{"formula": "LaNi4B (P6/mmm, 298 K)", "source": "experimental", "unit cell": "a = 5.122 Å, c = 6.99 Å"}